Researchers measured B(OH)3 (at 589 nm, middle principal value) and found that its refractive index is 1.5.
When Si3N4 (at 590 nm) is measured, the refractive index is 2.
Researchers measured Se (n_infinity, electronic long-wavelength limit, along c) and found that its refractive index is 3.5.
When ZnCl2 (at 589 nm, in the basal plane, 298 K) is measured, the refractive index is 1.7.
When SnO2 (P42/mnm, at 589 nm, cassiterite, least principal value) is measured, the refractive index is 2.
When CaF2 (at 546 nm, 297 K) is measured, the refractive index is 1.4.
When KCl (extrapolated to infinite wavelength) is measured, the refractive index is 1.5.
Researchers measured SiO2 (amorphous, film, steam-grown thermal oxide) and found that its refractive index is 1.5.
When PbNb4O11 (at 632.8 nm, along a, 298 K) is measured, the refractive index is 2.4.
When Pr2(MoO4)3 (at 589 nm) is measured, the refractive index is 2.
When CaMn(SiO3)2(OH)(H2O)2 (at 589 nm, ruizite, least principal value) is measured, the refractive index is 1.7.
When SnO2 (rutile) is measured, the refractive index is 2.
Researchers measured Al2O3 (sapphire, lightly Ti-doped laser crystal) and found that its refractive index is 1.8.
When MgF2 (Irtran I, infrared window) is measured, the refractive index is 1.4.
Researchers measured K2PtCl4 (P4/mmm, at 589 nm, along c) and found that its refractive index is 1.6.
When Mg2(PO4)F (at 589 nm, wagnerite, least principal value) is measured, the refractive index is 1.6.
Researchers measured Ca5(PO4)3(OH) (at 589 nm, hydroxylapatite, along c) and found that its refractive index is 1.6.
Researchers measured Al(UO2)2(PO4)2(OH)(H2O)8 (C2/c, at 589 nm, threadgoldite, least principal value) and found that its refractive index is 1.6.
When V (at 488 nm) is measured, the refractive index is 2.
Researchers measured TlBr0.457I0.543 (at 1440 nm, 298 K) and found that its refractive index is 2.4.
When CaWO4 (I41/a, at 667 nm, scheelite, in the basal plane) is measured, the refractive index is 1.9.
Researchers measured SiO2 (at 589 nm, low tridymite (orthorhombic), least principal value) and found that its refractive index is 1.5.
When ZnS (polycrystal, at 12000 nm, Irtran 2, 293 K) is measured, the refractive index is 2.2.
When Ca(UO2)2(PO4)2(H2O)11 (I4/mmm, at 589 nm, autunite, water content 10-12 H2O, along c) is measured, the refractive index is 1.6.